Ni₃ZnN is a metal, with no bandgap. What is the bandgap of SrMg₃SiN₄? It is approximately 3.9 eV.